Laboratory data

- GaAs (F-43m, zincblende, to orthorhombic GaAs-II): transition pressure (measured) 17 GPa
- ZnTe (F-43m, zincblende, to cinnabar structure (ZnTe-II)): transition pressure (measured) 9.3 GPa
- Pm (hc stacking, to c (cubic close-packed)): transition pressure (measured) 10 GPa
- Xe (solid, metallization): transition pressure (measured) 132 GPa
- Si3N4 (ceramic, β, to cubic spinel, onset under shock compression): transition pressure (measured) 36 GPa
- CaF2 (Fm-3m, fluorite, to orthorhombic PbCl2 type): transition pressure (measured) 9.5 GPa
- FeO (Fm-3m, rock salt (B1), to rhombohedrally distorted rB1 structure, approximate, 298 K): transition pressure (measured) 17 GPa
- As (As-II, primitive cubic, to As-III): transition pressure (measured) 48 GPa
- CuInSe2 (chalcopyrite, to disordered NaCl structure, 300 K): transition pressure (measured) 8 GPa
- GaAs (F-43m, zincblende, to Cmcm, approximate onset on pressure increase, 298 K): transition pressure (measured) 17 GPa
- Mg2SiO4 (β (modified spinel), to γ (spinel), 1873 K): transition pressure (measured) 20.8 GPa
- S (base-centred orthorhombic, to beta-Po structure): transition pressure (measured) 162 GPa